Values from experiment

compound, source, shear modulus [GPa]
"SiO2 (amorphous, fused silica)", experimental, 31
"V (Im-3m, bcc)", experimental, 46.6
"MgSiO3 (orthorhombic perovskite, isotropic average, 298 K)", experimental, 184.2
"ZrC (Fm-3m, rock-salt (B1), sample density 6.118 g/cm3, not fully dense, 298 K)", experimental, 124
"BaSO4 (barite, isotropic polycrystal average)", experimental, 22.3
"Ta (bcc, single-crystal <111> shear, (c11-c12+c44)/3, along [111])", experimental, 62.87
"TiS2 (polycrystal, G2, intralayer shear, from VT2 and density, textured polycrystal, in the basal plane)", experimental, 34.7
Pb (373 K), experimental, 6.54
"Mg (polycrystal, hcp)", experimental, 17.3
Ba, experimental, 4.91
Cu (polycrystal), experimental, 46.3
"BaSO4 (barite, isotropic average, 298 K)", experimental, 22.8
"Ni (soft temper, typical value, 293 K)", experimental, 76
Ag, experimental, 28
"Pt0.678Rh0.322 (20 wt% Rh, 298 K)", experimental, 91.6
"SiC (ceramic, ceramic of density 3.12 g/cm3)", experimental, 187
Zr (298 K), experimental, 34.1
"Al2O3 (ceramic, density 3.90 g/cm3, 298 K)", experimental, 159.7
"Si (G12, shear between [110] and [-110], along [110])", experimental, 50.9
Ta2AlC (211 MAX phase), experimental, 121
"HfN (Fm-3m, rock salt)", experimental, 174
"Mg1.82Fe0.18SiO4 (olivine, isotropic average, 298 K)", experimental, 77.6
W, experimental, 151.4
"Cd (P63/mmc, hcp)", experimental, 24.8
Cu (polycrystal), experimental, 43.149
"Au (single-crystal modulus for specimen axis along the given direction, along [111])", experimental, 17.65
"CaCO3 (Pnma, polycrystal, aragonite, polycrystalline average, 298 K)", experimental, 39
"UO2 (Fm-3m, fluorite, sample density 10.37 g/cm3, 298 K)", experimental, 74.12
Al (maximum over crystal directions), experimental, 28.3
"MnF2 (P42/mnm, rutile, Hill average of single-crystal constants, 300 K)", experimental, 31.65
"Fe (polycrystal, bcc)", experimental, 81.9
"BaSO4 (barite, T23, axes 2 and 3, along bc)", experimental, 11.9